Laboratory data

| compound | superconducting temperature [K], measured |
|---|---|
| YB6 (approximate) | 7 |
| Bi2Sr2CaCu2O8 (film, Bi-2212, zero resistance, partial-melt thick film on Ag-alloy tape, slightly over-oxygenated) | 84 |
| Y0.8Gd0.2Ba1.9Sr0.1Cu3O6.69 (ceramic, orthorhombic, YBa2Cu3O7-δ type) | 86.5 |
| YBa1.6Sr0.4Cu4O8 (Y-124, 20% Sr on Ba site, oxygen content nominal (8-y)) | 88 |
| ZrB12 (Fm-3m, UB12 type) | 5.8 |
| LaRu4P12 (Im-3, filled skutterudite) | 7.2 |
| TlBa2CaCu2O7 (P4/mmm, tetragonal, oxygen-deficient, O7-delta) | 103 |
| OsMo | 5.2 |
| YBa2Cu4O8 (Y-124, nominal formula, oxygen content slightly off-stoichiometric (y unspecified)) | 80 |
| CHf0.5Mo0.5 (Fm-3m, B1) | 3.4 |
| Mg70Zn30 (amorphous, film, quench-condensed, as prepared, approximate) | 0.4 |
| Ba0.6K0.4BiO3 | 30 |
| Ta0.335Nb0.335Sc0.074Cr0.036Zr0.11Ti0.11 (Im-3m, bcc) | 7.5 |
| AlLa3 | 5.57 |
| YBa2Cu3O7 (film, oxygen deficiency below 0.1, c-axis oriented, 300 nm on SrTiO3) | 90 |
| Rb2KC60 | 24 |
| (PbSe)1.14(NbSe2)3 (misfit layer, trilayer NbSe2) | 4.8 |
| YBa2Cu3O7 (optimally doped, approximate) | 90 |
| Mo2C | 4 |
| Nb67Hf11Ti11Zr11 (Im-3m, film, bcc, 100 nm thick) | 2.73 |
| YBa2Cu3O7 (film, zero resistance, CVD film on SrTiO3) | 91.5 |
| W (bulk) | 0.015 |
| Rb3C60 (Fm-3m, polycrystal, fcc, pressed pellet, low-pressure end of range) | 30 |
| Nb3Ge (Pm-3n, A15) | 23.2 |